Experiment gives Pb2Bi6Te11 (298 K) a standard entropy of 1040 J/(mol K). Experiments find that Tl (P63/mmc, hcp, 298 K) has a standard entropy of 65 J/(mol K). Experiments find that AgAsSe2 (298 K) has a standard entropy of 167 J/(mol K). Experiments find that PbI2 (trigonal) has a standard entropy of 175 J/(mol K).